Values from experiment

[experimental] Na2O2 (298 K): heat capacity = 89.24 J/(mol K)
[experimental] Ti (298 K): heat capacity = 24 J/(mol K)
[experimental] Hf (mean over the range, 273 to 373 K): heat capacity = 26.1 J/(mol K)
[experimental] Mo (99.9% purity): heat capacity = 24.1 J/(mol K)
[experimental] Cu (mean over 0 to 100 C, 273 to 373 K): heat capacity = 24.7 J/(mol K)
[experimental] Zr (mean over the range, 273 to 373 K): heat capacity = 26.3 J/(mol K)
[experimental] NaCl (rock salt, mean over range, 273 to 373 K): heat capacity = 51.4 J/(mol K)
[experimental] TiH2 (I4/mmm, 298.15 K): heat capacity = 30.3 J/(mol K)